Experimental results

- Ag (at 640 nm): refractive index (measured) 0.054
- Li2SO4(H2O) (at 589 nm, monoclinic, least principal value): refractive index (measured) 1.5
- As2S3 (amorphous, at 587.6 nm): refractive index (measured) 2.6
- AlPO4 (at 1000 nm, rhombohedral, along c): refractive index (measured) 1.5